{"formula": "Al2O3 (film, magnetron-sputtered coating on Ti alloy, low crystallinity)", "source": "experimental", "indentation hardness [GPa]": 9.2}
{"formula": "AlN (film, magnetron-sputtered coating on Ti alloy)", "source": "experimental", "indentation hardness [GPa]": 13.8}